Table 2. Band gap of some solids
Material	$E_g$ (eV)
KBa2Ta3O10	3.5
silver iodate (AgIO3)	3.4
InOOH	3.7
CaCuO2	1.5